{"formula": "SiO2 (amorphous, surface enthalpy)", "source": "measured", "mean surface energy [J/m²]": 0.09}
{"formula": "WC (1423 K)", "source": "measured", "mean surface energy [J/m²]": 2.82}